Experimental results

| formula | static permittivity, measured |
|---|---|
| Bi12GeO20 (unclamped) | 40 |
| K0.5Na0.5NbO3 (film, at 10 or 100 kHz) | 185 |